[lab-measured] NiMnO3 (ilmenite/corundum type, at room temperature): magnetic order = ferrimagnetic
[lab-measured] EuCo2P2 (I4/mmm, ThCr2Si2 type, Eu sublattice order, uncollapsed structure): magnetic order = antiferromagnetic
[lab-measured] VCl3: magnetic order = antiferromagnetic
[lab-measured] KFe3(SO4)2(OH)6 (R-3m, powder, jarosite, 120 degree q=0 structure, antiferromagnetic stacking along c): magnetic order = antiferromagnetic
[lab-measured] CeNi0.87Cu0.13Sn: magnetic order = antiferromagnetic
[lab-measured] EuSe (low field, metamagnetic): magnetic order = antiferromagnetic
[lab-measured] Ho3Ga5O12 (powder, garnet): magnetic order = antiferromagnetic
[lab-measured] UNi0.7Fe0.3AlH0.8: magnetic order = ferromagnetic
[lab-measured] EuFe2As2 (122-type, order of the Eu2+ moments): magnetic order = antiferromagnetic
[lab-measured] Yb14MnBi11 (I41/acd, powder, Ca14AlSb11 type): magnetic order = ferromagnetic
[lab-measured] Sr2ScO3CoAs (P4/nmm): magnetic order = ferromagnetic
[lab-measured] LaTiO3 (orthorhombic perovskite): magnetic order = antiferromagnetic